Reported measurements

By experiment, one obtains for Cs (high purity, 4 K) a thermal conductivity of 112 W/(m K).
By experiment, one obtains for ZrBe13 (cubic, 1033 K) a thermal conductivity of 36 W/(m K).
Measurements on Sb (highest-purity specimen, 500 K) yield a thermal conductivity of 20 W/(m K).
By experiment, one obtains for BN (ceramic, hexagonal, hot-pressed, perpendicular to pressing direction, 1923 K) a thermal conductivity of 11 W/(m K).
Measurements on Ti (800 K) yield a thermal conductivity of 19 W/(m K).
Measurements on AlN (ceramic, sintered at 5 GPa, then annealed at 5 GPa, 970 C, 4 h; contains pores and grain-boundary phase; density 3.289 g/cm3) yield a thermal conductivity of 81 W/(m K).
Measurements on ThO2 (1000 K) yield a thermal conductivity of 3.7 W/(m K).
Measurements on B12As2 (film, icosahedral (rhombohedral), CVD film on 6H-SiC, grown at 1275 C, 298 K) yield a thermal conductivity of 15 W/(m K).
Measurements on KNO3 (polycrystal, pressed at 8,000 atm, 83 K) yield a thermal conductivity of 1.7 W/(m K).
By experiment, one obtains for Al2O3 (refractory material, 273.2 K) a thermal conductivity of 40 W/(m K).
Measurements on Ni (1000 K) yield a thermal conductivity of 72 W/(m K).
Measurements on Zr0.5Hf0.5NiSn (F-43m, half-Heusler, 298 K) yield a thermal conductivity of 4.4 W/(m K).
Measurements on Dy (along a, 298 K) yield a thermal conductivity of 10 W/(m K).
Measurements on Al2O3 (ceramic, hcp, 99.9% pure, density 3.79 g/cm3, 973 K) yield a thermal conductivity of 8 W/(m K).
By experiment, one obtains for GeTe (lattice part) a thermal conductivity of 2 W/(m K).
By experiment, one obtains for HgTe0.6Se0.4 (F-43m, polycrystal, zincblende, lattice part, 293 K) a thermal conductivity of 0.58 W/(m K).
By experiment, one obtains for C (film, graphene, four-layer graphene, in the basal plane) a thermal conductivity of 1300 W/(m K).
By experiment, one obtains for Al (pure, 299 K) a thermal conductivity of 216 W/(m K).
By experiment, one obtains for Al3Mg2 (β, lattice part, Wiedemann-Franz electronic part subtracted, 300 K) a thermal conductivity of 14 W/(m K).
By experiment, one obtains for W (266 to 373 K) a thermal conductivity of 167 W/(m K).
Measurements on W (90 K) yield a thermal conductivity of 192 W/(m K).
By experiment, one obtains for Ba8Ga16Ge30 (type I clathrate, 300 K) a thermal conductivity of 1.8 W/(m K).
By experiment, one obtains for Na a thermal conductivity of 128 W/(m K).
Measurements on ThO2 (1000 K) yield a thermal conductivity of 4.4 W/(m K).